Laboratory data

formula & method & Pockels coefficient [pm/V] \\
\hline
CdTe (F-43m, at 10600 nm, zincblende, r41, unclamped) & experiment & 6.8 \\
SiO2 (at 633 nm, α, quartz, r41, unclamped) & experiment & 0.1904 \\
KTiOAsO4 (r33) & experiment & 40 \\
RbH2PO4 (r41, unclamped) & experiment & 10.3 \\
LiNbO3 (R3c, r22) & experiment & 6.8 \\
LiIO3 (r51, clamped) & experiment & 3.3 \\
LiNbO3 (R3c, at 632.8 nm, r22, congruent composition) & experiment & 6.8 \\
LiIO3 (at 630 nm, point group 6, r13, clamped) & experiment & 4.1 \\